Experimental results

When GaP (at 1150 nm, cubic -43m, r41) is measured, the Pockels coefficient is -1.1 pm/V. When LiTaO3 (r33, clamped) is measured, the Pockels coefficient is 30.5 pm/V. Researchers measured Ca3(VO4)2 (R3c, II, trigonal, r33) and found that its Pockels coefficient is 1 pm/V. Researchers measured Sr0.75Ba0.25Nb2O6 (r51) and found that its Pockels coefficient is 42 pm/V. When LiNbO3 (at 630 nm, r51, low frequency) is measured, the Pockels coefficient is 33 pm/V. Researchers measured LiTaO3 (at 633 nm, r13, unclamped) and found that its Pockels coefficient is 8.4 pm/V. When BaTiO3 (at 514 nm, largest component) is measured, the Pockels coefficient is 820 pm/V. Researchers measured Sr0.75Ba0.25Nb2O6 (effective longitudinal coefficient) and found that its Pockels coefficient is 1400 pm/V.